When Si7N3 (amorphous, film, at 1550 nm, telecom C-band, silicon-rich nitride waveguide) is measured, the refractive index is 3.1. Researchers measured K2Fe(SO4)2(H2O)6 (at 486 nm, least principal value) and found that its refractive index is 1.4833. Researchers measured CaSiO3 (powder) and found that its refractive index is 1.63. Researchers measured KMgCl(SO4)(H2O)3 (C2/m, at 589 nm, kainite, greatest principal value) and found that its refractive index is 1.52. Researchers measured NH4HSO4 (at 589 nm, middle principal value, 298 K) and found that its refractive index is 1.473. When BeSO4(H2O)4 (I4/mcm, along c) is measured, the refractive index is 1.44. Researchers measured PbCrO4 (at 589 nm, monoclinic, greatest principal value, 298 K) and found that its refractive index is 2.66. When SrSO4 (orthorhombic) is measured, the refractive index is 1.622.